Experimental results

- S (monoclinic, to pure S-lambda liquid): melting point (lab-measured) 119.2 °C
- Pd: melting point (lab-measured) 1541 °C
- SrAl2O4: melting point (lab-measured) 2010 °C
- Fe (pure): melting point (lab-measured) 1535 °C